Laboratory data

Researchers measured SiO2 (quartz, in the basal plane) and found that its Young's modulus is 76 GPa.
Researchers measured SiC (ceramic, 1533 K) and found that its Young's modulus is 400 GPa.
Researchers measured Cu (along [100]) and found that its Young's modulus is 64.53 GPa.
Researchers measured ZnSe (polycrystal, chemical vapour deposited, 298 K) and found that its Young's modulus is 67.2 GPa.
When Al2O3 (particulate, typical value) is measured, the Young's modulus is 380 GPa.
When Si3N4 (ceramic, HIP-sintered with Al2O3 and Y2O3 additives) is measured, the Young's modulus is 304 GPa.
Researchers measured Al2O3 (ceramic, α) and found that its Young's modulus is 415.9 GPa.
When Al68.7Pd21.7Mn9.6 (quasicrystal) is measured, the Young's modulus is 166 GPa.
When SiO2 (amorphous, fused quartz, over 99.5% SiO2) is measured, the Young's modulus is 72.5 GPa.
Researchers measured Al (polycrystal) and found that its Young's modulus is 68.948 GPa.
When Ti5Si3 (P63/mcm, Mn5Si3 type) is measured, the Young's modulus is 225 GPa.
Researchers measured Al2O3 (commercial synthetic fibre) and found that its Young's modulus is 380 GPa.
Researchers measured SiC (bulk form) and found that its Young's modulus is 450 GPa.
Researchers measured W (polycrystal, bcc) and found that its Young's modulus is 392 GPa.
When TiN is measured, the Young's modulus is 440 GPa.
When Cu (along [110]) is measured, the Young's modulus is 120 GPa.
When CuAl2 (θ) is measured, the Young's modulus is 123.5 GPa.
Researchers measured Cu (polycrystal, cold-rolled, textured, along 45 deg to rolling direction) and found that its Young's modulus is 109 GPa.
When AlN (298 K) is measured, the Young's modulus is 343.72 GPa.
When Si3N4 (ceramic, pressureless sintered, density 3.15 g/cm3) is measured, the Young's modulus is 294.18 GPa.
Researchers measured AlN (ceramic, 99.8% purity) and found that its Young's modulus is 310 GPa.
When SiO2 (amorphous, silica optical fiber, typical value) is measured, the Young's modulus is 73 GPa.
When W (hard-drawn wire, averaged value) is measured, the Young's modulus is 400 GPa.
When Cu0.706Zn0.294 (298 K) is measured, the Young's modulus is 97 GPa.